Reported measurements

Task: give the experimental result for MnAl2O4 (spinel).
Answer: Néel temperature 40 K

Task: give the experimental result for MnRh (Pm-3m).
Answer: Néel temperature 170 K

Task: give the experimental result for Mn3GaN0.98 (perovskite, on cooling, first-order transition).
Answer: Néel temperature 293 K

Q: What Néel temperature has been measured for V8O15 (weak ferromagnetism also suggested)?
A: 7 K.

Q: What Néel temperature has been measured for NiCl2 (hexagonal)?
A: 50 K.

Q: What Néel temperature has been measured for Nd3Ga5O12 (Ia-3d, garnet)?
A: 0.515 K.

Task: give the experimental result for UAs0.30P0.70.
Answer: Néel temperature 122 K

Task: give the experimental result for CoF3.
Answer: Néel temperature 460 K

Task: give the experimental result for Fe3BO6 (Pnma).
Answer: Néel temperature 508 K

Q: What Néel temperature has been measured for TbB6?
A: 17.8 K.

Task: give the experimental result for GdAg.
Answer: Néel temperature 145 K

Q: What Néel temperature has been measured for SrCuO2 (zigzag double-chain compound)?
A: 5 K.

Task: give the experimental result for LaSr2Mn2O7 (approximate; A-type order).
Answer: Néel temperature 170 K

Task: give the experimental result for SrFeO3 (powder, helical spin structure).
Answer: Néel temperature 134 K

Q: What Néel temperature has been measured for Ce3PtIn11 (upper of two successive magnetic transitions)?
A: 2.2 K.

Q: What Néel temperature has been measured for CaRu0.1Mn0.9O3 (polycrystal, distorted perovskite, orthorhombic)?
A: 125.1 K.